Experimental results

AlN (film, at 400 nm, polycrystalline film) | lab-measured | refractive index 2.3
Pt(NH3)2(NO2)2BrCl (isomer with NH3 trans to NH3, least principal value) | lab-measured | refractive index 1.752
Ti (film, at 1500 nm, indicative, varies with preparation) | lab-measured | refractive index 3.68
KBe2BO3F2 (at 632.8 nm, along c) | lab-measured | refractive index 1.4
TiO2 (film, at 530 nm, evaporated from TiO, substrate 350 C) | lab-measured | refractive index 2.5
ZnS (at 1030 nm, cubic) | lab-measured | refractive index 2.29
CsI (at 589 nm, cubic, 298 K) | lab-measured | refractive index 1.7873
PbSO4 (at 656 nm, anglesite, middle principal value, 293 K) | lab-measured | refractive index 1.875
MgF2 (at 589.3 nm, average over directions) | lab-measured | refractive index 1.382
CsBr (Pm-3m, at 486 nm, β, CsCl type) | lab-measured | refractive index 1.7126
La (at 404.6 nm) | lab-measured | refractive index 1.34
Li2B4O7 (at 365.015 nm, along c, 298 K) | lab-measured | refractive index 1.5729
Mg0.4Fe1.6SiO4 (Pnma, at 589 nm, olivine, least principal value) | lab-measured | refractive index 1.789
K6BAl4Si6O20(OH)4Cl (P-421c, at 589 nm, kalborsite, along c) | lab-measured | refractive index 1.525
Nd2O3 (at 589 nm, 6-coordinated Nd, mean over crystal directions if anisotropic) | lab-measured | refractive index 1.93
LiTaO3 (at 633 nm, ferroelectric, 3m, along c) | lab-measured | refractive index 2.18